As measured, GaAs ((100) face, n-type, as-deposited at 350-400 C, with ErAs) is found to have a Schottky barrier for electrons of 0.88 eV.
As measured, SiO2 (amorphous, film, metal Fermi level to SiO2 conduction band edge, MOS structure, with Ni) is found to have a Schottky barrier for electrons of 3.6 eV.
As measured, In0.53Ga0.47As (typical value, lattice-matched to InP, with Al) is found to have a Schottky barrier for electrons of 0.2 eV.
As measured, GaP (n-type, highest reported value, with Pt, 300 K) is found to have a Schottky barrier for electrons of 1.4 eV.
As measured, GaAs ((110) face, n-type, clean UHV-cleaved surface, after 370 C anneal, with Al, C-V) is found to have a Schottky barrier for electrons of 0.92 eV.
ZnO ((000-1) face, O-polar, ideality factor 1.2, with Pt) was studied experimentally, and its Schottky barrier for electrons equals 0.72 eV.
MoS2 (3 nm thick flake, with Pd) was studied experimentally, and its Schottky barrier for electrons equals 0.23 eV.
As measured, Si ((100) face, n-type Si, polycrystalline silicide, with TaSi2) is found to have a Schottky barrier for electrons of 0.59 eV.
As measured, ZnO (film, N-doped, Zn-polar, grown at 300 C, with Au) is found to have a Schottky barrier for electrons of 0.69 eV.
GaP (with Mg) was studied experimentally, and its Schottky barrier for electrons equals 1.1 eV.
As measured, ZnO ((11-20) face, oxygen plasma treated, with Ag) is found to have a Schottky barrier for electrons of 0.84 eV.
ZnO (vacuum cleaved, with Pd, 300 K) was studied experimentally, and its Schottky barrier for electrons equals 0.68 eV.
GaAs (n-type, with Bi) was studied experimentally, and its Schottky barrier for electrons equals 0.79 eV.
GaAs ((110) face, n-type, metal deposited as atoms, Fermi level below CBM, with Ag, 298 K) was studied experimentally, and its Schottky barrier for electrons equals 0.89 eV.
As measured, GaAs (n-type, highest reported value, with Al, 300 K) is found to have a Schottky barrier for electrons of 0.93 eV.
As measured, Si (n-type, chemically prepared surface, with Au, 300 K) is found to have a Schottky barrier for electrons of 0.79 eV.
Si ((111) face, n-type Si, polycrystalline randomly oriented Ir, with Ir) was studied experimentally, and its Schottky barrier for electrons equals 0.88 eV.
ZnO ((0001) face, chemically cleaned, air exposed; ideality factor 1.2, with Ag) was studied experimentally, and its Schottky barrier for electrons equals 0.78 eV.
In0.1Ga0.9N (film, 6e+17 carriers per cm³, n-type, Ir/Au bilayer contact, annealed at 500 C, with Ir) was studied experimentally, and its Schottky barrier for electrons equals 0.67 eV.
As measured, SiC (P63mc, 4H, n-type, with Au, 300 K) is found to have a Schottky barrier for electrons of 1.6 eV.
As measured, ZnO ((000-1) face, low defect density, remote oxygen plasma cleaned, ideality factor 1.36, with Ir) is found to have a Schottky barrier for electrons of 0.64 eV.
As measured, GaAs (film, 1e+16 carriers per cm³, n-type, polycrystalline film, as deposited at room temperature, with Au) is found to have a Schottky barrier for electrons of 0.89 eV.
As measured, GaP (n-type, highest reported value, with Au, 300 K) is found to have a Schottky barrier for electrons of 1.3 eV.
As measured, SrTiO3 (Nb-doped n-type substrate; contact is a La1-xSrxMnO3 film, 5 ML or thicker) is found to have a Schottky barrier for electrons of 1.3 eV.
SiC (P63mc, 4H, n-type, unannealed contact, with Ni) was studied experimentally, and its Schottky barrier for electrons equals 1.5 eV.
ZnS (with In, 300 K) was studied experimentally, and its Schottky barrier for electrons equals 1.5 eV.
C (Fd-3m, film, (111) face, diamond, P-doped, oxygen-terminated surface, approximate, same for other metals, with Ni) was studied experimentally, and its Schottky barrier for electrons equals 4.3 eV.
GaAs (film, (001) face, 2e+17 carriers per cm³, n-type, (2x4) As-rich surface, 1x4 interfacial superstructure, with Sb) was studied experimentally, and its Schottky barrier for electrons equals 0.71 eV.
As measured, ZnO ((0001) face, chemically cleaned, air-exposed, highest value, ideality factor 1.08, with Ag) is found to have a Schottky barrier for electrons of 1.1 eV.
HfO2 (graphene contact, with C) was studied experimentally, and its Schottky barrier for electrons equals 2 eV.
Si (n-type, baseline device without purposeful interfacial oxide, with Ag) was studied experimentally, and its Schottky barrier for electrons equals 0.65 eV.
As measured, GaAs ((100) face, n-type, 11 A Te interlayer, with Ti) is found to have a Schottky barrier for electrons of 0.72 eV.